| formula | vacancy formation energy [eV], lab-measured |
|---|---|
| Ni74.1Al25.9 (effective formation enthalpy, vacancies mainly on Ni sublattice, for Ni) | 1.6 |
| Ni75Al25 (Pm-3m, L1_2, effective formation enthalpy) | 1.8 |
| Be (P63/mmc, hcp) | 0.86 |
| Cu (trapping model analysis) | 1.2 |
| Rb (bcc) | 0.31 |
| Nb (monovacancy formation enthalpy) | 2.6 |
| La0.5Sr0.5Co0.5Fe0.25Mn0.25O3 (perovskite, apparent enthalpy from Arrhenius plot of equilibrium vacancy concentration in air, for O) | 0.44 |
| Si (neutral vacancy) | 3.6 |